Laboratory data

| compound | band gap [eV], experimental |
|---|---|
| HfSe2 (indirect) | 1.13 |
| InSb (direct, Γ15v-Γ1c transition) | 0.2 |
| CuIn0.78Ga0.22Se2 | 1.17 |
| CuAlSe2 (I-42d, chalcopyrite, 298 K) | 2.7 |
| NaTaO3 | 3.8 |
| Ba8Ga16Sn30 (polycrystal, type-VIII clathrate, n-type, thermal gap from high-temperature transport, resistivity vs temperature fit) | 0.6 |
| Mg0.33Zn0.67O (P63mc, film, wurtzite) | 3.99 |
| C (Fd-3m, diamond, indirect, cathodoluminescence, 100 K) | 5.49 |
| GaAs (onset of fitted square-root DOS curve after zero-loss subtraction, EELS) | 1.5 |
| Si (indirect, low temperature) | 1.17 |
| CdGeP2 (direct, 298 K) | 1.72 |
| Bi2InNbO7 | 2.7 |